Values from experiment

CsInSn2S6 (trigonal, congruent, approximate) by measurement -> melting point 726 °C
CaMoO4 by measurement -> melting point 1449 °C
Ni2Si by measurement -> melting point 1309 °C
Ti by measurement -> melting point 1685 °C